Reported measurements

[measured] CdI2 (298 K): formation enthalpy = -48.4 kcal/mol
[measured] Al2Te3 (298 K): formation enthalpy = -76.2 kcal/mol
[measured] SiP: formation enthalpy = -17 kcal/mol
[measured] NH4SCN (298 K): formation enthalpy = -18.2 kcal/mol
[measured] ZrB2 (298 K): formation enthalpy = -73.8 kcal/mol
[measured] Tl2S (298 K): formation enthalpy = -22.7 kcal/mol
[measured] KF(H2O)4 (298 K): formation enthalpy = -418 kcal/mol
[measured] Au(OH)3 (298 K): formation enthalpy = -100.6 kcal/mol
[measured] MnBr2(H2O) (298 K): formation enthalpy = -168.5 kcal/mol
[measured] K2S(H2O)5 (298 K): formation enthalpy = -456.7 kcal/mol
[measured] CsBH4: formation enthalpy = -63 kcal/mol
[measured] AgCNO (fulminate): formation enthalpy = 43.2 kcal/mol
[measured] FeCO3 (R-3c, siderite, 298 K): formation enthalpy = -172.4 kcal/mol
[measured] NiAl3 (298 K): formation enthalpy = -36 kcal/mol
[measured] YbOCl (298.15 K): formation enthalpy = -229.9 kcal/mol
[measured] NbO2 (298 K): formation enthalpy = -194 kcal/mol